HfRe2
Band gap: 0 eV

Re24Ti5
Band gap: 0 eV

MoRe
Band gap: 0 eV

LaRh3
Band gap: 0 eV